Reported measurements

Q: What heat capacity has been measured for Ni0.3Zn0.7Fe2O4 (annealed at 1200 C, 298.73 K)?
A: 148.8 J/(mol K).

Task: give the experimental result for USi3 (ceramic, sintered, about 1 wt% W impurity, 323 K).
Answer: heat capacity 98.4 J/(mol K)

Q: What heat capacity has been measured for Mo (bcc, 298.15 K)?
A: 24.06 J/(mol K).

Q: What heat capacity has been measured for Se (hexagonal, 298 K)?
A: 25.4 J/(mol K).

Task: give the experimental result for Ag.
Answer: heat capacity 25.53 J/(mol K)

Task: give the experimental result for Be (P63/mmc, hcp, 293 K).
Answer: heat capacity 15.5 J/(mol K)

Task: give the experimental result for Sn (mean over 0-100 C, 273 to 373 K).
Answer: heat capacity 26.1 J/(mol K)

Task: give the experimental result for Cs (298 K).
Answer: heat capacity 31.4 J/(mol K)